Band gap
- Li2CdSnS4: 3.26 eV
- Ce4Si3S12: 2.38 eV